CoB has a band gap of 0 eV. It is a metal.

LuNiBC has a band gap of 0 eV. It is a metal.

What is the band gap of HfB₂? It has none, as it is a metal.

HfB has no band gap: it is a metal.